ZnRh₂O₄'s band gap is 2.2 eV. Zn₂Mo₃O₈ (Eg = 1.9 eV) is a semiconductor.